Values from experiment

AlN (ceramic, dielectric strength of sintered substrate with yttria) | lab-measured | breakdown field 0.15 MV/cm